Experimental results

Task: give the experimental result for Bi2O3 (polycrystal, for Bi, 983 to 1053 K).
Answer: activation energy of diffusion 66 kcal/mol

Task: give the experimental result for Ti (polycrystal, β, 98.94% pure, for W, 1173 to 1523 K).
Answer: activation energy of diffusion 43.9 kcal/mol

Task: give the experimental result for Cu0.88Al0.12 (for Al, 1073 K).
Answer: activation energy of diffusion 48 kcal/mol

Q: What activation energy of diffusion has been measured for Zr0.9946Sn0.0054 (for Zr, 1273 to 1523 K)?
A: 36 kcal/mol.

Q: What activation energy of diffusion has been measured for Fe0.7Pd0.3 (chemical interdiffusion, for Fe, 1373 to 1523 K)?
A: 57.9 kcal/mol.

Q: What activation energy of diffusion has been measured for Zr (polycrystal, α, for Rb, 1033 to 1136 K)?
A: 61 kcal/mol.

Task: give the experimental result for Ag0.5Au0.5 (for Ag, 907 to 1245 K).
Answer: activation energy of diffusion 43.11 kcal/mol

Task: give the experimental result for Sn (for Sn, along c, 433 to 499 K).
Answer: activation energy of diffusion 25.6 kcal/mol

Q: What activation energy of diffusion has been measured for Cu (α, chemical diffusion, 0-15 at% Be, for Be, 823 to 1157 K)?
A: 41.5 kcal/mol.

Q: What activation energy of diffusion has been measured for Ti (Im-3m, polycrystal, β, lower-energy term of two listed, for Ti, 1173 to 1813 K)?
A: 31.2 kcal/mol.

Task: give the experimental result for Ca0.16Zr0.84O1.84 (Ca-stabilized, 16 mol% CaO, for Zr).
Answer: activation energy of diffusion 109 kcal/mol

Task: give the experimental result for Cu (infinite dilution, for Fe).
Answer: activation energy of diffusion 51.8 kcal/mol

Task: give the experimental result for Ti (polycrystal, β, second of two listed Arrhenius terms, for Co, 1173 to 1873 K).
Answer: activation energy of diffusion 52.5 kcal/mol

Task: give the experimental result for Al2O3 (sapphire, anhydrous, gas exchange, for O).
Answer: activation energy of diffusion 146.8 kcal/mol

Q: What activation energy of diffusion has been measured for Al0.238Ni0.762 (polycrystal, for Ni, 1173 to 1573 K)?
A: 73.16 kcal/mol.

Q: What activation energy of diffusion has been measured for CoO (oxygen pressure 1 atm, for Co, 1073 to 1623 K)?
A: 34.5 kcal/mol.